Values from experiment

| compound | unit cell, experimental |
|---|---|
| BeI2 (orthorhombic) | a = 11.63 Å, b = 16.7 Å, c = 16.48 Å |
| TiN0.42 (Fm-3m, rock salt) | a = 4.21 Å |